Experimental results

[experimental] Sb2Te3 (R-3m, trigonal, along c): static permittivity = 36.5
[experimental] InSe (along c): static permittivity = 5.4
[experimental] Mg0.7Al2.2O4 (ceramic, spinel, microwave frequency): static permittivity = 7.7
[experimental] Sr(Y0.5Nb0.5)O3 (ceramic, at microwave frequency): static permittivity = 28
[experimental] LiTaO3 (298 K): static permittivity = 46
[experimental] PbCd0.5W0.5O3 (perovskite, 298 K): static permittivity = 90
[experimental] CaTiO3 (ceramic, at 7 GHz): static permittivity = 170
[experimental] BN (ceramic, CVD, along c, 298 K): static permittivity = 3.4
[experimental] SrSO4 (celestine, field along vibration direction of least refractive index, least principal value): static permittivity = 8.3
[experimental] Ba0.917Ca0.083TiO3 (ceramic, poled, clamped (constant strain), along poling axis, along c, 298 K): static permittivity = 910
[experimental] SiO2 (amorphous, film, CVD oxide, approximate): static permittivity = 4.2
[experimental] C (Fd-3m, diamond): static permittivity = 5.66